Measured properties

Measurements on Al (at 280 nm) yield a reflectance of 92.3 %.

By experiment, one obtains for Mo (at 1380 nm) a reflectance of 85.9 %.

By experiment, one obtains for Ru (at 600 nm, electropolished) a reflectance of 70.8 %.

Measurements on Fe3O4 (Fd-3m, magnetite, red light, polished section) yield a reflectance of 21 %.

Measurements on Pb2Ag3Sb3S8 (P21/c, at 400 nm, diaphorite, R2, polished section of natural mineral) yield a reflectance of 44.4 %.

By experiment, one obtains for Ag (at 650 nm, freshly prepared polished mirror) a reflectance of 93.5 %.

Measurements on GeO2 (P42/mnm, at 650 nm, argutite (rutile type)) yield a reflectance of 10.93 %.

By experiment, one obtains for Fe (at 1060 nm, listed for 0.9-1.1 um band) a reflectance of 65 %.

Measurements on Cu (film, at 400 nm, freshly evaporated opaque film) yield a reflectance of 47.5 %.

By experiment, one obtains for TiVO3(OH) (P21/c, at 546 nm, tivanite) a reflectance of 17.4 %.

By experiment, one obtains for Cu4Fe5S8 (at 640 nm, haycockite, R1, polished section) a reflectance of 39.2 %.

Measurements on Sb2S2O (kermesite, in air, visible light, rounded) yield a reflectance of 25 %.